GeH4 | lab-measured | melting point 107.4 K
Y (β) | lab-measured | melting point 1799 K
LiBr | lab-measured | melting point 819 K
Ag4P2O7 | lab-measured | melting point 850 K
MoO3 (orthorhombic) | lab-measured | melting point 1068 K
CO (solid, triple point) | lab-measured | melting point 68.14 K
Ti2O3 (β) | lab-measured | melting point 2112 K
Pt (fcc) | lab-measured | melting point 2041 K